Measured properties

| composition | Vickers hardness [kgf/mm²], measured |
|---|---|
| Si3N4 (ceramic) | 1500 |
| InP | 406 |
| Ti0.882Al0.118 (as-cast, single grain of soft orientation, nominal 7 wt% Al) | 237 |
| Ti | 55 |
| CrSi2 (hexagonal) | 1100 |
| Pb16Sb18S43 (playfairite, 50 g load) | 154 |
| TiC | 2200 |
| U (α, approximate, just below α-β transition, 941 K) | 10 |